Experimental results

Experiments find that MoP (P-6m2, hexagonal) has a unit cell of a = 3.222 Å, c = 3.191 Å.

Experiment gives AgInSe2 (I-42d, chalcopyrite, 298 K) a unit cell of a = 6.102 Å, c = 11.69 Å.

Experiments find that Pd11As2Te2 (Fd-3m, törnroosite, cubic) has a unit cell of a = 12.353 Å.

Experiment gives CrS (monoclinic) a unit cell of a = 3.826 Å, b = 5.931 Å, c = 6.086 Å.

Experiment gives Na0.76Ti2.24Zn1.76O6.24F0.76 a unit cell of a = 5.752 Å, b = 11.294 Å, c = 16.689 Å.

Experiment gives Mn2TiO4 (Fd-3m, β, cubic spinel) a unit cell of a = 8.677 Å.

Experiment gives PuFe2 (Fd-3m, Cu2Mg type, Pu-rich) a unit cell of a = 7.191 Å.

Experiments find that LiCd(H2O)2(BP2O8)(H2O) (hexagonal) has a unit cell of a = 9.711 Å, c = 16.012 Å.

Experiment gives Pt3Ti (Pm-3m, L1_2) a unit cell of a = 3.916 Å.

Experiments find that SmS (film, metallic film) has a unit cell of a = 5.72 Å.

Experiments find that I2 (A14, 299 K) has a unit cell of a = 7.271 Å, b = 9.803 Å, c = 4.792 Å.

Experiment gives NH4Cr(SO4)2(H2O)12 (alum) a unit cell of a = 12.276 Å.